Measured properties

Measurements on HfFe4.1Al7.9 (I4/mmm, ThMn12 type, 61 at% Al end of homogeneity range) yield a unit cell of a = 8.65 Å.
By experiment, one obtains for TmBa2Cu3O7 (nominal O7) a unit cell of c = 11.715 Å.
By experiment, one obtains for Li10.35Si1.35P1.65S12 (tetragonal, 300 K) a unit cell of a = 8.684 Å, c = 12.556 Å.
Measurements on Ba2YbAlO5 (monoclinic) yield a unit cell of a = 7.199 Å, b = 7.434 Å, c = 6.032 Å.
Measurements on Sb2O3 (valentinite) yield a unit cell of a = 4.914 Å, b = 12.468 Å, c = 5.421 Å.
Measurements on Y2(UO2)4(CO3)3O4(H2O)14 (kamotoite-(Y)) yield a unit cell of a = 12.352 Å, b = 12.943 Å, c = 19.441 Å.
By experiment, one obtains for PuFe2 (Fd-3m, MgCu2 type) a unit cell of a = 7.176 Å.
Measurements on Li6PS5Br (F-43m, cubic) yield a unit cell of a = 9.969 Å.